Reported measurements

- PbSe (4.2e+19 carriers per cm³, lattice part, p-type, Na and Cl doped, grown with 4.5 NaCl per PbSe, 660 K): thermal conductivity (experimental) 0.72 W/(m K)
- Be (1200 K): thermal conductivity (experimental) 78.7 W/(m K)
- Ga2O3 (β, Sn-doped, along [010], 298 K): thermal conductivity (experimental) 27 W/(m K)
- Au (at either 0 C or 20 C, 273 to 293 K): thermal conductivity (experimental) 305 W/(m K)
- AlN (film, 2000 nm sputtered film on Si(100), through-thickness, 293 K): thermal conductivity (experimental) 76.5 W/(m K)
- Zr (273 K): thermal conductivity (experimental) 22 W/(m K)
- Pt (200 K): thermal conductivity (experimental) 70.65 W/(m K)
- Al2O3 (100% dense, 673 K): thermal conductivity (experimental) 13 W/(m K)
- U (573 K): thermal conductivity (experimental) 33.9 W/(m K)
- BN (ceramic, hot-pressed, parallel orientation, 573 K): thermal conductivity (experimental) 15.1 W/(m K)
- Al2O3 (ceramic, sintered commercial grade, density 3.75 g/cm3, not fully dense, 298 K): thermal conductivity (experimental) 30 W/(m K)
- Pb (273 K): thermal conductivity (experimental) 35.6 W/(m K)
- CsAg5Te3 (lattice part): thermal conductivity (experimental) 0.18 W/(m K)
- Cu0.1TiS2 (lattice part, in-plane direction of sample, in the basal plane, 800 K): thermal conductivity (experimental) 0.8 W/(m K)
- In (mean over 0-100 C, 273 to 373 K): thermal conductivity (experimental) 80 W/(m K)
- PbS (1.5e+17 carriers per cm³, natural sample, carriers at 300 K, 150 K): thermal conductivity (experimental) 3.9 W/(m K)
- Ag (273 K): thermal conductivity (experimental) 417 W/(m K)
- Al2O3 (ceramic, 99.5% Al2O3 ceramic): thermal conductivity (experimental) 29 W/(m K)
- Al2O3 (ceramic, purity above 99.5%, 1273 K): thermal conductivity (experimental) 9 W/(m K)
- La: thermal conductivity (experimental) 13.83 W/(m K)
- Rh (highest-purity specimen, 300 K): thermal conductivity (experimental) 150 W/(m K)
- BaAg2SnSe4 (lattice part, 298 K): thermal conductivity (experimental) 0.5 W/(m K)
- Al (unalloyed structural-grade metal, rounded value): thermal conductivity (experimental) 200 W/(m K)
- Pt (moderate temperatures, up to 400 F): thermal conductivity (experimental) 71 W/(m K)